Values from experiment

By experiment, one obtains for Cd (given as specific gravity, 293 K) a density of 8.65 g/cm³.

Measurements on CaFeSi2O6 (hedenbergite (clinopyroxene)) yield a density of 3.55 g/cm³.

Measurements on Ga2S3 yield a density of 3.74 g/cm³.

By experiment, one obtains for GdB4 (tetragonal, theoretical density) a density of 6.47 g/cm³.

Measurements on Be2BO3(OH) (hambergite, orthorhombic) yield a density of 2.36 g/cm³.

By experiment, one obtains for PbCuAsS3 (Pmn21, seligmannite) a density of 5.38 g/cm³.

By experiment, one obtains for KH2PO4 (I-42d) a density of 2.34 g/cm³.

Measurements on Ta3B4 (δ, orthorhombic, theoretical density from lattice) yield a density of 13.6 g/cm³.